[lab-measured] CaCO3 (calcite): heat capacity = 85 J/(mol K)
[lab-measured] NH4NO3 (solid, 298 K): heat capacity = 139.3 J/(mol K)
[lab-measured] C (Fd-3m, diamond, 293 K): heat capacity = 6.01 J/(mol K)
[lab-measured] Be: heat capacity = 18.49 J/(mol K)
[lab-measured] KI (Fm-3m, rock salt, 298 K): heat capacity = 52.82 J/(mol K)
[lab-measured] UAs (298.15 K): heat capacity = 57.9 J/(mol K)
[lab-measured] NbO2 (298 K): heat capacity = 57.4 J/(mol K)
[lab-measured] Se (mean over 0-100 C, 273 to 373 K): heat capacity = 26.1 J/(mol K)